Values from experiment

composition	reflectance (experimental) [%]
Pb14As6S23 (at 546 nm, jordanite, natural mineral, greatest principal value)	39.6
FeSe2 (Pnnm, at 400 nm, ferroselite, R2, higher of two polarisations)	46.6
Ti1.91Zr0.08Fe0.27Mg0.10Cr0.25Al0.07Ca0.12Si0.02O5 (at 580 nm, 30 um lunar mineral grain, optically isotropic section, composition from microprobe)	16.35
ZnCr2S4 (Fd-3m, at 440 nm, kalininite, spinel, natural mineral with minor Cu, V and Sb)	34.4
Mo (at 1240 nm)	80.5
ZnS (F-43m, at 546 nm, sphalerite)	16.6
W (at 1000 nm, band 0.9-1.1 um, 298 K)	62.3
NiTeSe (P-3m1, at 400 nm, kitkaite, R2, higher of the anisotropic pair)	47
Au (at 700 nm, polished surface, 293 K)	92.5
Si (amorphous, at 694 nm, mainly polished surfaces, 298 K)	44
Cu3AsS4 (at 546 nm, enargite, natural mineral, As partly replaced by Sb, least principal value)	24.7
OsS2 (Pa-3, at 640 nm, erlichmanite (pyrite type), natural mineral with minor Rh and Ir)	41.2
MgV2O4 (Fd-3m, at 589 nm, magnesiocoulsonite, spinel, natural mineral)	13.7
Rh (film, at 800 nm, fresh thick layer)	83.1
Cd (at 400 nm, polished surface, 293 K)	73
Pt (film, at 10000 nm, freshly evaporated mirror coating)	96.2
Pb22Sb26S61 (at 470 nm, launayite, R2, polished section)	38.6
Rh (at 600 nm, specular, Coblentz and Stair data)	78
FeO(OH) (at 546 nm, lepidocrocite (γ), R1, lower-reflectance polarisation direction)	11.6
FeWO4 (at 586 nm, ferberite, natural mineral, mean over grains and orientations)	18.1
AgFe2S3 (Pmmn, at 580 nm, argentopyrite, R1, lower reflectance of anisotropic section)	28
NiAs (P63/mmc, niccolite, red light, along c)	58.5
Co (at 1500 nm)	75
Mo (at 2000 nm, polished, near-normal incidence)	81.6
Au (at 550 nm)	81.5
Au (film, at 1500 nm, freshly evaporated)	98.2
Al (at 2000 nm)	95
KFe3(SO4)2(OH)6 (jarosite, white-light average, not a single wavelength)	7
AgSbS2 (at 400 nm, miargyrite, unpolarised, mean of measurements)	36
Au (at 1240 nm)	99.2
TlCu7Se4 (at 400 nm, crookesite, R1, natural mineral, polished section)	33
CuFeS2 (I-42d, at 580 nm, chalcopyrite, R2, higher of two polarisations)	39.3